Some typical values of the band gap are 2.7 eV for GaFeO3 and 6.0 eV for Li2GeO3.